By experiment, one obtains for Mg2Al4Si5O18 (cordierite, 273 to 1273 K) a linear thermal expansion coefficient of 2 10⁻⁶/K.
By experiment, one obtains for U (α (orthorhombic), along [010], 298 to 923 K) a linear thermal expansion coefficient of -9.3 10⁻⁶/K.
Measurements on BeO (P63mc, zincite (ZnO) type, 298 to 573 K) yield a linear thermal expansion coefficient of 8 10⁻⁶/K.
Measurements on CuInSe2 (along c) yield a linear thermal expansion coefficient of 8.6 10⁻⁶/K.